Measured properties

composition	saturation moment per atom (measured) [μB]
MnBi (P63/mmc, NiAs type)	1.9
Ni0.93Ti0.07 (extrapolated to 0 K, 0 K)	0.33
NpOs2 (Laves)	0.13
Pr2Co13Fe4 (293 K)	1.71
Tb0.2Zr0.8Fe2 (4.2 K)	0.8
Pr2Co11Fe6 (293 K)	1.79
Sm2Fe17C2.5 (R-3m, Th2Zn17 type, C content approximate, 4.2 K)	1.6
Co0.05(LiNb)0.95O3 (film, Co-implanted LiNbO3 surface layer, oxygen-deficient (O3-delta), 298 K)	0.0131
CuCr2S4 (Fd-3m, normal spinel)	0.654
GdFe3 (R-3m, PuNi3 type)	0.4
Sr1.85Eu0.15FeMoO6 (I4/m, polycrystal, tetragonal double perovskite, 5 K)	0.25
LaMnO3.1 (polycrystal, per Mn; cation-deficient, equal La and Mn vacancies, 5 K)	0.598
Er2Co7B3 (at 7 T, 2 K)	0.592
YCo5 (P6/mmm, CaCu5 type, along c, 300 K)	1.33
HoFe1.2Mn0.8 (Fd-3m, powder, C15 (MgCu2 type), 4.2 K)	2.45
Y3Fe62B14 (Im-3m, metastable crystalline phase, mean per Fe, 4.2 K)	1.5